compound & method & ordered moment [μB] \\
\hline
MnS2 (Pa-3, pyrite, for Mn) & experiment & 5 \\
Mn (γ, for Mn) & experiment & 2.25 \\
ZnCr2Se4 (Fd-3m, for Cr, 4.2 K) & experiment & 3 \\
Ca2CuO2Cl2 (tetragonal, average per Cu, well below Neel temperature, for Cu) & experiment & 0.25 \\
YBa2Cu2.64Fe0.36O6.4 (saturation, M2 site (Cu2 planes), site average with Fe, for Cu) & experiment & 0.58 \\
Dy (ferromagnetic phase, for Dy, in the basal plane) & experiment & 9.5 \\
ErFeO3 (Pnma, for Fe, 43 K) & experiment & 4.6 \\
CoS2 (for Co, 1.8 K) & experiment & 0.92 \\
ScMnO3 (hexagonal YMnO3 type, approximate, for Mn) & experiment & 4 \\
Pd2MnAl (Pm-3m, cubic, for Mn, 4.2 K) & experiment & 4.4 \\
Mn3Zn0.99N (polycrystal, antiperovskite, M_PTE phase, Mn II site, for Mn, 90 K) & experiment & 1.32 \\
LaCrO3 (perovskite, for Cr) & experiment & 2.8 \\